Reported measurements

Experiment gives Fe3O4 (magnetite, to high-pressure phase, static compression) a transition pressure of 250 kbar.

Experiments find that S (to low-resistivity phase, shock-heated, 1500 K) has a transition pressure of 230 kbar.

Experiments find that GaAs (increasing pressure) has a transition pressure of 193 kbar.

Experiments find that InP (approximate, 298 K) has a transition pressure of 100 kbar.

Experiment gives HgSe (to cinnabar (B9) structure) a transition pressure of 15 kbar.

Experiments find that Pb (I, to phase II; pressure-scale fixed point) has a transition pressure of 130 kbar.

Experiments find that PbF2 (fluorite, to alpha-PbCl2 type, static) has a transition pressure of 4 kbar.

Experiments find that InSb (to orthorhombic InSb III, approximate) has a transition pressure of 30 kbar.